C (Fd-3m, diamond, donor, activation energy, approximate, for P) | experimental | defect level below the conduction band 570 meV
Ge (Au2- acceptor, for Au) | experimental | defect level below the conduction band 40 meV
GaAs (donor, Ga site, for C) | experimental | defect level below the conduction band 5.937 meV
ZnO (donor, for Zn interstitial) | experimental | defect level below the conduction band 46 meV
SiC (P63mc, 6H, donor, hexagonal h site, tentative assignment, thermal emission activation energy, for V) | experimental | defect level below the conduction band 1480 meV
GaN (donor, S-implanted and annealed, uncertainty 10 meV, for S) | experimental | defect level below the conduction band 48 meV
Si (shallow donor, first of two levels, neutron-irradiated, hydrogen-grown float-zone, annealed at 500 C, for hydrogen-related defect) | experimental | defect level below the conduction band 26 meV
Ge (donor, 1s(A1) ground state, for Sb) | experimental | defect level below the conduction band 10.19 meV
Si (donor, excited state 3p0, for Sb) | experimental | defect level below the conduction band 5.3 meV
Si (donor, ground state 1s(A1), for As) | experimental | defect level below the conduction band 53.69 meV
Si (double donor, neutral S0 state (two electrons bound), for S) | experimental | defect level below the conduction band 302 meV
ZnO (donor, second ionization, approximate, for O vacancy) | experimental | defect level below the conduction band 330 meV
Si (donor, second Se-related level (Se'), optical ionisation energy, for Se) | experimental | defect level below the conduction band 205 meV
SiC (P63mc, 6H, donor, quasi-cubic site k1, for N) | experimental | defect level below the conduction band 140 meV
SiC (4H, donor, hexagonal site, for P, 300 K) | experimental | defect level below the conduction band 53 meV
Ge (double donor, neutral state D0 (0/+), substitutional, for S) | experimental | defect level below the conduction band 280 meV
Si (substitutional double donor, singly ionised state D+ (+/++), for S) | experimental | defect level below the conduction band 612 meV
Si (donor, 1s(E) excited state, for Sb) | experimental | defect level below the conduction band 30.6 meV
Si (deep trap, listed for charge state Au-, for Au) | experimental | defect level below the conduction band 550 meV
ZnO (donor, In on Zn site, for In) | experimental | defect level below the conduction band 63.2 meV
SiC (P63mc, 6H, donor, shallowest nitrogen level, for N) | experimental | defect level below the conduction band 81 meV
GaN (film, donor, from 1s-2p+ transition extrapolated to zero field, for Si) | experimental | defect level below the conduction band 29 meV
SiC (P63mc, 6H, donor, cubic-like site, for N) | experimental | defect level below the conduction band 138 meV
Si (donor, ground state 1s(A1), for Sb) | experimental | defect level below the conduction band 42.74 meV
SiC (P63mc, 4H, donor, cubic site, for P) | experimental | defect level below the conduction band 93 meV
CuGaSe2 (donor, for Se vacancy) | experimental | defect level below the conduction band 80 meV
Si (double donor, 0/+, for thermal donor I) | experimental | defect level below the conduction band 52.9 meV
Si (double donor, 0/+, isolated tetrahedral, 1s(A1) ground state, for Te) | experimental | defect level below the conduction band 198.8 meV
Si (substitutional donor, +/0, for Sb) | experimental | defect level below the conduction band 42.7 meV
Si (Fd-3m, diamond structure, donor, substitutional, for P) | experimental | defect level below the conduction band 45 meV
SiC (P63mc, 4H, donor, hexagonal site, 1s(A1) ground state, for N) | experimental | defect level below the conduction band 61.4 meV
SiC (P63mc, 6H, donor, k2 site, for N) | experimental | defect level below the conduction band 142.4 meV